| composition | quadrupole splitting [mm/s], experimental |
|---|---|
| Fe3B7O13Br (powder, boracite, site A, for Fe, 13.2 K) | 3.074 |
| Th7Fe3 (P63mc, for Fe) | 0.5 |
| CaSn2F6 (powder, for Sn, 298 K) | 1.9 |
| SmCo2Fe2B (6i site, for Fe, 298 K) | 1.146 |
| Fe9O3(Si6O17)(OH)5 (P21/c, deerite, Fe2+, outer doublet; natural sample, minor Mg, Al, for Fe, 295 K) | 2.89 |
| Ba2FeSe3 (for Fe, 78 K) | 2.72 |
| (Fe0.5V0.5)2O3 (for Fe, 300 K) | 0.22 |
| SrFe12O19 (M-type hexaferrite, 4f1 tetrahedral site, for Fe, 298 K) | 0.2 |
| FeWO4 (Fe2+ doublet, for Fe, 77 K) | 1.85 |
| Li13Sn5 (second 2d site, for Sn, 298 K) | 0.97 |
| Rb4Sn(HPO3)3 (for Sn) | 1.8 |
| TmFe4B4 (R1+eFe4B4 tetragonal (eta phase), approximate formula, slight rare-earth excess, for Fe, 300 K) | 0.546 |